Values from experiment

compound, source, unit cell
FeO(OH) (feroxyhyte (delta')), measured, "a = 2.93 Å, c = 4.56 Å"
Li7PaO6 (hexagonal axes), measured, "a = 5.55 Å, c = 15.84 Å"
"In2S3 (P-3m1, γ, high-temperature modification)", measured, "a = 3.8 Å, c = 9.04 Å"
USTe (PbCl2 type), measured, "a = 4.29 Å, b = 7.6 Å, c = 8.85 Å"
AgLaNb2O7 (I41/acd), measured, "a = 7.78 Å, c = 42.59 Å"
NaCaAlF6(H2O) (pachnolite), measured, "a = 12.14 Å, b = 10.41 Å, c = 15.71 Å"
Na2Ca(CO3)2 (nyerereite), measured, "a = 5.04 Å, b = 8.81 Å, c = 12.74 Å"
Se (hexagonal), measured, "a = 4.34 Å, c = 4.94 Å"
"Li2S (Fm-3m, antifluorite, ambient conditions)", measured, a = 5.72 Å
K2PbNi(NO2)6 (J2_1 or related structure), measured, a = 10.55 Å
"KMnF3 (perovskite, cubic or pseudocubic cell, 298 K)", measured, a = 4.19 Å
"Nb0.71Ge0.29 (Pm-3n, β-W, arc-cast, fast quenched)", measured, a = 5.15 Å
"Cr3Se4 (monoclinic, NiAs-related, I2/m setting)", measured, "a = 6.32 Å, b = 3.62 Å, c = 11.77 Å"
"LaGaO3 (orthorhombic perovskite, 298 K)", measured, "a = 5.52 Å, b = 5.49 Å, c = 7.77 Å"
"La1.9Ba0.1CuO3.97 (powder, orthorhombic distorted K2NiF4 type, quenched from 1100 C in air)", measured, "a = 5.36 Å, b = 5.36 Å, c = 13.24 Å"
"KO2 (I4/mmm, C11, face-centred tetragonal cell)", measured, "a = 5.71 Å, c = 6.74 Å"
Eu2(SO3)3(H2O)3 (triclinic), measured, "a = 9.53 Å, b = 8.78 Å, c = 6.62 Å"
"La (Im-3m, γ, high-temperature phase, above 1134 K)", measured, a = 4.26 Å
CaSiO3 (wollastonite 2M), measured, "a = 15.41 Å, b = 7.32 Å, c = 7.06 Å"
"YbAlZn9O12 (R-3m, (1,9)-type)", measured, "a = 3.28 Å, c = 87.11 Å"
"Al(OH)3 (P-31m, bayerite)", measured, "a = 5.05 Å, c = 4.73 Å"
"AlP (F-43m, zincblende)", measured, a = 5.46 Å
"RbMnF4(H2O) (powder, 100 K)", measured, "a = 13.86 Å, b = 6.45 Å, c = 10.49 Å"
"NH4CoF3 (Pm-3m, cubic perovskite, 298 K)", measured, a = 4.13 Å